Experiments find that AgI (ZnS type, 4:4 coordination, for Ag-I) has a bond length of 2.8 Å.